compound	transverse speed of sound (measured) [km/s]
H2O (ice, 90 K)	1.98
Ni (along [111], 293 K)	2.9
RbBr (Fm-3m, polycrystal, NaCl structure, derived from elastic constants and density, VRH average)	1.382
Mg0.8Fe0.2SiO3 (bronzite (orthopyroxene), displacement along [010], along [001])	4.936
SiO2 (quartz, natural twinned crystal with gas-fluid inclusions, atmospheric pressure, along c)	4.35
Fe2SiO4 (isotropic average, from elastic constants, 300 K)	3.4
Na2Al2Si3O10(H2O)2 (natrolite, displacement along [100], along [011])	3.84
TeO2 (slow shear wave)	0.617
Cr	4.01
Na (293 K)	1.7
MnF2 (polarised along [001], along [110], 4.2 K)	2.84
KF (Fm-3m, rock salt, Hill average of single-crystal constants, 300 K)	2.549
GaAs (F-43m, zincblende, along [100], 300 K)	3.34
BeO (P63mc, wurtzite, Hill average of single-crystal elastic constants, 298 K)	7.279
TeO2 (paratellurite, polarised along [110], along c, 293 K)	2.08
NaCl (Fm-3m, halite, average for zero-porosity isotropic aggregate)	2.59